[measured] C16.3ICl1.1 (conductivity, stage 2, in the basal plane, 300 K): resistivity = 3.6 μΩ cm
[measured] Ag (373 K): resistivity = 2.1 μΩ cm
[measured] Cu (residual resistivity subtracted, 100 K): resistivity = 0.35 μΩ cm
[measured] Mn (residual resistivity subtracted, 295 K): resistivity = 139 μΩ cm